formula & method & superconducting temperature [K] \\
\hline
Tl2Ba2CuO6 (I4/mmm, ceramic, Tl-2201, tetragonal, oxygen content not fixed at 6; annealed at 813 K in Ar and quenched) & experiment & 65 \\
La1.925Ca0.075CuO4 & experiment & 9.2 \\
Nb3Sn (Pm-3n, polycrystal, Cr3Si type, arc-melted, annealed at 1500 C) & experiment & 15.6 \\
Mo3Ir & experiment & 8.8 \\
Ta & experiment & 4.29 \\
Ti0.5Nb0.4V0.1 & experiment & 8.8 \\
Rb3C60 & experiment & 31 \\
Be (crystalline) & experiment & 0.026 \\
TaSe3 & experiment & 2 \\
BSr2Ca4Cu5O13 (B-1245) & experiment & 85 \\
Hg (α (rhombohedral)) & experiment & 4.153 \\
Al0.131Cr0.088V0.781 & experiment & 1.46 \\
Sn (Fm-3m, film, fcc, vapour-quenched on Pd substrate) & experiment & 6.7 \\
Tl0.5Pb0.5Sr2CaCu2O7 (P4/mmm, highest Tc) & experiment & 85 \\
Tl2Ba2CaCu2O8 (film, Tl-2212, on LaAlO3, thalliated at 855 C) & experiment & 105 \\
Zr & experiment & 0.61 \\